Laboratory data

FeF2 was studied experimentally, and its heat of fusion equals 50 kJ/mol. C2N2 was studied experimentally, and its heat of fusion equals 8.1 kJ/mol. CaSiO3 (P-1, α (cyclowollastonite)) was studied experimentally, and its heat of fusion equals 56 kJ/mol. Li (β) was studied experimentally, and its heat of fusion equals 3 kJ/mol. As measured, NaOH(H2O)3.5 is found to have a heat of fusion of 22 kJ/mol. Br2 (solid) was studied experimentally, and its heat of fusion equals 11 kJ/mol. SnTe (cubic) was studied experimentally, and its heat of fusion equals 45 kJ/mol. As measured, InSb is found to have a heat of fusion of 51 kJ/mol. As measured, FeCl2 (CdCl2 type) is found to have a heat of fusion of 43 kJ/mol. CSO (trigonal) was studied experimentally, and its heat of fusion equals 4.7 kJ/mol. Kr (solid, at triple point) was studied experimentally, and its heat of fusion equals 1.6 kJ/mol. As measured, Co2Si is found to have a heat of fusion of 64 kJ/mol. As measured, H2SO4(H2O)3 is found to have a heat of fusion of 24 kJ/mol. As measured, AlSb (F-43m, zincblende) is found to have a heat of fusion of 82 kJ/mol. RbBr (cubic) was studied experimentally, and its heat of fusion equals 23 kJ/mol. MgF2 (tetragonal, 1536 K) was studied experimentally, and its heat of fusion equals 58 kJ/mol. NaNO3 was studied experimentally, and its heat of fusion equals 15 kJ/mol. Tl2SnSe3 was studied experimentally, and its heat of fusion equals 23 kJ/mol. As measured, Au (fcc) is found to have a heat of fusion of 13 kJ/mol. LuF3 was studied experimentally, and its heat of fusion equals 29 kJ/mol. TaCl5 (from S2Cl2-TaCl5 phase diagram analysis) was studied experimentally, and its heat of fusion equals 35 kJ/mol. As measured, Sb2S3 is found to have a heat of fusion of 47 kJ/mol. As measured, KCl is found to have a heat of fusion of 26 kJ/mol. CdI2 was studied experimentally, and its heat of fusion equals 16 kJ/mol. As measured, O2 (solid, at the triple point) is found to have a heat of fusion of 0.44 kJ/mol. As measured, KHF2 is found to have a heat of fusion of 6.6 kJ/mol. As measured, ZnF2 (P42/mnm, rutile) is found to have a heat of fusion of 42 kJ/mol. PbCl2 (orthorhombic) was studied experimentally, and its heat of fusion equals 22 kJ/mol. BiBr3 was studied experimentally, and its heat of fusion equals 21 kJ/mol. Na2Ti2O5 was studied experimentally, and its heat of fusion equals 112 kJ/mol. P (white) was studied experimentally, and its heat of fusion equals 0.6 kJ/mol. YbCl3 was studied experimentally, and its heat of fusion equals 29 kJ/mol.